In the laboratory, S (enthalpy of atomization at 298.15 K, 298 K) shows a cohesive energy of 65.65 kcal/mol.